Experimental results

Q: What bond length has been measured for GeP3 (R-3m, SnP3 type, for P-P)?
A: 2.103 Å.

Task: give the experimental result for Pu5Ir3 (I4/mcm, W5Si3 type, approximately stoichiometric, for Pu-Ir).
Answer: bond length 2.85 Å